Reported measurements

| compound | magnetic anisotropy constant [MJ/m³], measured |
|---|---|
| Ni80Fe20 | 0.00015 |
| MnGa (P4/mmm, L1_0, perpendicular anisotropy, highest reported value) | 2.17 |
| BaFe12O19 | 0.31 |
| Ni0.76Fe2.16O4 (293 K) | -0.0043 |